Experimental results

compound, source, heat capacity [J/(mol K)]
SiC (298 K), experimental, 28.4
MgF2 (tetragonal), experimental, 63.77
"KAlSi3O8 (microcline, 298 K)", experimental, 190.5
Rb (293 K), experimental, 28.2
"Cu (99.95% Cu, 293 K)", experimental, 24.5
"B (mean over 0-100 C, 273 to 373 K)", experimental, 14.1
NaCN (298 K), experimental, 70.4
AsS (296.3 K), experimental, 46.96
"Os (mean value, about room temperature to 100 C)", experimental, 24.7
Ho, experimental, 26.3
"S (α (orthorhombic), 298.15 K)", experimental, 22.698
MgCl2, experimental, 76.2